composition, source, activation energy of diffusion [kJ/mol]
Al (for Si), measured, 124
"Ni0.9Al0.1 (disordered Ni-rich solid solution, interdiffusion, Boltzmann-Matano, for Al)", measured, 233
"Fe (Fm-3m, γ, for Mo)", measured, 236
"SiC (self-diffusion, for C)", measured, 714